Laboratory data

Experiments find that NaF (NaCl type, for Na-F) has a bond length of 2.31 Å.
Experiment gives CaMn0.85Mg0.10Zn0.05SiO4 (glaucochroite (olivine), mean of 4 bonds, T site, for Si-O) a bond length of 1.64 Å.
Experiments find that GeO2 (quartz, tetrahedral metal coordination, for Ge-O) has a bond length of 1.739 Å.
Experiment gives La2Se3 (I-43d, Th3P4 type, for La-Se) a bond length of 3.135 Å.
Experiments find that NaCrSi2O6 (ureyite, mean of SiO4 tetrahedron, for Si-O) has a bond length of 1.626 Å.
Experiment gives CaFe12(OH)12(H2O)4(PO4)8 (C2/c, dufrenite, shortest, P(2)-O(4), for P-O) a bond length of 1.51 Å.
Experiment gives As2O3 (claudetite, mean of 3 bonds, second As site, for As-O) a bond length of 1.794 Å.
Experiments find that Ni2SiO4 (Fd-3m, spinel, mean over the polyhedron, for Ni-O) has a bond length of 2.06 Å.